Ge (at 2000 nm) | lab-measured | refractive index 4.1